ZrO2 by measurement -> melting point 2993 K
Dy (hcp) by measurement -> melting point 1703 K
H2Se (I) by measurement -> melting point 207.46 K
Cu2Se by measurement -> melting point 1390 K